[experimental] Fe3B: Curie temperature = 791 K
[experimental] Fe15.3Mn1.7Gd2 (R-3m, Th2Zn17 type): Curie temperature = 354 K
[experimental] Yb3Fe5O12 (garnet): Curie temperature = 549 K
[experimental] HoMo6S8 (Chevrel): Curie temperature = 0.67 K
[experimental] TmZn: Curie temperature = 8.4 K
[experimental] RhMnSb (F-43m, C1_b half-Heusler): Curie temperature = 320 K
[experimental] MnAs (film, clamped film): Curie temperature = 339 K
[experimental] MnFeP0.45As0.55 (approximate): Curie temperature = 306 K
[experimental] Gd0.5Sr0.5CoO3 (perovskite, magnetically disordered, phase-separated): Curie temperature = 110 K
[experimental] Sr2FeMoO6 (double perovskite, approximate): Curie temperature = 380 K
[experimental] SrRuO3 (film, 6 unit cells thick, strained on Nb-doped SrTiO3 (001)): Curie temperature = 135 K
[experimental] PrCo2B2: Curie temperature = 19.5 K